Laboratory data

SiC (α, along c, 100 K) | measured | linear thermal expansion coefficient 0.3 10⁻⁶/K
LaCrO3 (298 to 513 K) | measured | linear thermal expansion coefficient 6.7 10⁻⁶/K
TiO2 (I41/amd, anatase, along a, 298 K) | measured | linear thermal expansion coefficient 2.9 10⁻⁶/K
Se (helical chain, along c, 300 K) | measured | linear thermal expansion coefficient -13 10⁻⁶/K
Rb6C60 (powder) | measured | linear thermal expansion coefficient 24 10⁻⁶/K
InP (F-43m, zincblende) | measured | linear thermal expansion coefficient 4.9 10⁻⁶/K
ZrB2 (293 to 1373 K) | measured | linear thermal expansion coefficient 6.9 10⁻⁶/K
La0.7Ca0.3Cr0.5Ti0.5O3 (ceramic) | measured | linear thermal expansion coefficient 10 10⁻⁶/K
CaHfO3 (298 to 773 K) | measured | linear thermal expansion coefficient 6.1 10⁻⁶/K
Al2SiO5 (sillimanite, along a, 298 to 1173 K) | measured | linear thermal expansion coefficient 2.3 10⁻⁶/K
Y3Al5O12 | measured | linear thermal expansion coefficient 9.1 10⁻⁶/K
CsBr (200 K) | measured | linear thermal expansion coefficient 43 10⁻⁶/K
Si3N4 (ceramic, hot isostatically pressed, mean over range, 300 to 1260 K) | measured | linear thermal expansion coefficient 3.4 10⁻⁶/K
U (alpha, along a, 273 to 473 K) | measured | linear thermal expansion coefficient 25 10⁻⁶/K
SiC (ceramic, sintered, 273 to 773 K) | measured | linear thermal expansion coefficient 4.4 10⁻⁶/K
NdBa0.5Sr0.5Co1.9Cu0.1O5.37 (P4/mmm, ceramic, tetragonal double perovskite, mean, in air, 673 to 873 K) | measured | linear thermal expansion coefficient 24 10⁻⁶/K
Mo (1000 K) | measured | linear thermal expansion coefficient 6.2 10⁻⁶/K
SiO2 (amorphous, glass, 273 to 1273 K) | measured | linear thermal expansion coefficient 0.5 10⁻⁶/K
Al (piping material, 294 to 422 K) | measured | linear thermal expansion coefficient 24 10⁻⁶/K
Be12Ta (provisional recommended values, ±10%, 293 K) | measured | linear thermal expansion coefficient 8.4 10⁻⁶/K
NaF (cubic) | measured | linear thermal expansion coefficient 34 10⁻⁶/K
NaF | measured | linear thermal expansion coefficient 34 10⁻⁶/K
Ti2O3 (along a, 283 to 333 K) | measured | linear thermal expansion coefficient -5.8 10⁻⁶/K
BN (polycrystal, pressed, perpendicular to pressing direction) | measured | linear thermal expansion coefficient 0.57 10⁻⁶/K
Sc2W3O12 (average linear) | measured | linear thermal expansion coefficient -2.2 10⁻⁶/K
P (white, 293 K) | measured | linear thermal expansion coefficient 126 10⁻⁶/K
Pt0.552Rh0.448 (293 to 1473 K) | measured | linear thermal expansion coefficient 11 10⁻⁶/K
Ce (γ (fcc), 297 K) | measured | linear thermal expansion coefficient 6.3 10⁻⁶/K
HfScMo2VO12 (Pbcn, orthorhombic, 300 to 780 K) | measured | linear thermal expansion coefficient -3 10⁻⁶/K
ThC0.76 (Fm-3m, B1 (NaCl), disordered, above order-disorder transition at 1100 K) | measured | linear thermal expansion coefficient 6.6 10⁻⁶/K
Si3N4 (ceramic, typical value) | measured | linear thermal expansion coefficient 2.5 10⁻⁶/K
FeMnSiO4 (olivine, along a, 293 to 1273 K) | measured | linear thermal expansion coefficient 9.5 10⁻⁶/K